Laboratory data

compound	size of the valence band offset (measured) [eV]
Ga2O3 (HfO2 by ALD, with HfO2, HfO2's edge is higher)	0.5
GaP ((110) face, amorphous Ge on GaP(110), with Ge)	0.8
AlAs (crystalline Ge on AlAs, with Ge)	0.9
GaAs (with InAs)	0.35
Ga2O3 (SiO2 by ALD, with SiO2, Ga2O3's edge is higher)	1.2
CuInSe2 ((011) face, unreacted interface, CdS deposited at room temperature on cleaved face, with CdS, 298 K)	0.8
InN (heterojunction listed as InN/GaN; depends on growth order, with GaN)	0.93
CdTe (film, (-1-1-1) face, (111)B orientation, average of both growth orders, 6.5% lattice mismatch, with ZnTe, ZnTe's edge is higher)	0.1